Measured properties

[experimental] Y (calorimetric, 298 K): Debye temperature = 214 K
[experimental] Ge (from data near half the Debye temperature, calorimetric): Debye temperature = 360 K
[experimental] AgBr (from heat capacity at T near half theta, calorimetric): Debye temperature = 140 K
[experimental] SiO2 (amorphous, Spectrosil fused silica, elastic): Debye temperature = 494 K
[experimental] Ti0.85Al0.15 (α, calorimetric): Debye temperature = 442 K
[experimental] As (rhombohedral, from specific heat between θ/2 and θ, calorimetric): Debye temperature = 290 K
[experimental] Zn (P63/mmc, A3): Debye temperature = 310 K
[experimental] LiF (measured at about half the Debye temperature): Debye temperature = 732 K
[experimental] Ag: Debye temperature = 220 K
[experimental] Ge (Fd-3m, diamond cubic, from low-temperature heat capacity, calorimetric): Debye temperature = 378 K
[experimental] TiS2 (from T^3 term below 7 K, calorimetric): Debye temperature = 234 K
[experimental] Ba8Ga16Sn30 (I-43m, type-VIII clathrate, diffraction): Debye temperature = 195 K
[experimental] PbTe (elastic): Debye temperature = 160 K
[experimental] SrPd2Sb2 (P4/nmm, polycrystal, CaBe2Ge2 type, low-Tc (1.4 K) superconducting phase, minor impurity phase present, calorimetric): Debye temperature = 108 K
[experimental] UN: Debye temperature = 366 K
[experimental] InSb (zincblende, 300 K): Debye temperature = 203 K